Reported measurements

compound & method & static permittivity \\
\hline
BN (ceramic, at 10 GHz) & experiment & 4.5 \\